{"formula": "Cs2TeBr6 (160 K)", "source": "lab-measured", "unit cell": "a = 10.873 Å"}